{"formula": "Y0.5Ca1.5MgNi9 (R-3m, PuNi3 type)", "source": "measured", "unit cell": "a = 4.928 Å, c = 23.889 Å"}
{"formula": "RbCu4Cl3I2 (P4332)", "source": "measured", "unit cell": "a = 10.032 Å"}